As measured, Co (at 2480 nm, in the basal plane) is found to have an extinction coefficient of 5.75.

As measured, Nd (film, at 625 nm, evaporated) is found to have an extinction coefficient of 1.36.

Cu (film, at 600 nm, vacuum-deposited thin film) was studied experimentally, and its extinction coefficient equals 2.98.

Al2O3 (at 92 nm) was studied experimentally, and its extinction coefficient equals 1.04.

As measured, Fe (at 550 nm) is found to have an extinction coefficient of 3.62.

As measured, Ta (at 488 nm) is found to have an extinction coefficient of 1.99.

Pb (film, at 1800 nm, 78 K) was studied experimentally, and its extinction coefficient equals 10.2.

As measured, Li (at 488 nm) is found to have an extinction coefficient of 2.11.

Au (at 632.8 nm, bulk) was studied experimentally, and its extinction coefficient equals 3.12.

As measured, Pt (film, at 1969 nm) is found to have an extinction coefficient of 9.799.

Nb (at 1181 nm) was studied experimentally, and its extinction coefficient equals 5.86.

SiC (at 9800 nm, hexagonal, 298 K) was studied experimentally, and its extinction coefficient equals 0.01.

As measured, InP (at 317.9 nm, 740 K) is found to have an extinction coefficient of 1.8021.

Al (at 619.9 nm) was studied experimentally, and its extinction coefficient equals 7.405.

As measured, MoS2 (monolayer, at 410 nm) is found to have an extinction coefficient of 2.37.

Ga (film, at 420 nm, thin solid film) was studied experimentally, and its extinction coefficient equals 1.7897.